Experimental results

Gd2SiO5 (Ce-doped) | lab-measured | refractive index 1.9
NaK3FeCl6 (at 671 nm, rinneite, along c) | lab-measured | refractive index 1.6
PbO (at 589 nm, litharge, in the basal plane) | lab-measured | refractive index 2.7
K2Ce(NO3)5(H2O)2 (at 365 nm, least principal value) | lab-measured | refractive index 1.5
Pb0.814La0.124Zr0.4Ti0.6O3 (at 546 nm, in the basal plane) | lab-measured | refractive index 2.5
Al2O3 (corundum, blue sapphire) | lab-measured | refractive index 1.8
ZnS (F-43m, at 630 nm, zincblende, natural crystal, about 0.2% FeS) | lab-measured | refractive index 2.4
Al2SiO5 (at 589 nm, andalusite, least principal value) | lab-measured | refractive index 1.6
HNH2SO3 (at 589 nm, least principal value) | lab-measured | refractive index 1.6
Al6Si2O13 (mullite, average index) | lab-measured | refractive index 1.6
ZnS (F-43m, at 1550 nm, cubic) | lab-measured | refractive index 2.3
(Na0.82K0.18)2Ca(CO3)2 (Cmc21, at 589 nm, nyerereite, least principal value) | lab-measured | refractive index 1.5
KBe2BO3F2 (at 400 nm, along c) | lab-measured | refractive index 1.4
TiO2 (P42/mnm, at 550 nm, rutile, mean refractive index) | lab-measured | refractive index 2.8
Al2O3 (R-3c, corundum, electronic long-wavelength limit, extrapolated from dispersion, along c) | lab-measured | refractive index 1.7
Li2SO3(H2O) (at 589 nm) | lab-measured | refractive index 1.5
BaFe2Al2(PO4)3(OH)3 (P-1, at 589 nm, kulanite, greatest principal value) | lab-measured | refractive index 1.7
CaMgSiO4 (Pnma, at 589 nm, monticellite, greatest principal value) | lab-measured | refractive index 1.7
LiTaO3 (R3c, at 633 nm, lithium niobate type, along c) | lab-measured | refractive index 2.2
LuF3 (at 589 nm, least principal value) | lab-measured | refractive index 1.6
AlO(OH) (at 589 nm, diaspore, mean over polarisations) | lab-measured | refractive index 1.7
Mn5(AsO3OH)2(AsO4)2(H2O)10 (P-1, at 589 nm, geigerite, middle principal value) | lab-measured | refractive index 1.6
Nd2O3 (film, at 550 nm, wavelength approximate) | lab-measured | refractive index 2.1
MgCa3(SiO4)2 (at 589 nm, least principal value) | lab-measured | refractive index 1.7
Al2(SO4)(OH)4(H2O)7 (at 589 nm, aluminite, Newhaven specimen, least principal value) | lab-measured | refractive index 1.5
K2(UO2)6O4(OH)6(H2O)8 (at 589 nm, compreignacite, single value given for orthorhombic crystal) | lab-measured | refractive index 1.8
(CaSiO3)(CaCO3)(CaSO4)(H2O)15 (at 589 nm, thaumasite, relative to air, in the basal plane) | lab-measured | refractive index 1.5
Cu(UO2)2(PO4)2(H2O)12 (I4/mmm, at 589 nm, torbernite, water content 8-12 H2O, in the basal plane) | lab-measured | refractive index 1.6
P (at 589 nm, triclinic, middle principal value) | lab-measured | refractive index 3.2
Cu(OH)IO3 (at 589 nm, orthorhombic, dimorph of salesite, greatest principal value) | lab-measured | refractive index 2.1
(NH4)2MnF5 (at 589 nm, middle principal value) | lab-measured | refractive index 1.5
LiMnPO4 (at 589 nm, lithiophilite, greatest principal value) | lab-measured | refractive index 1.7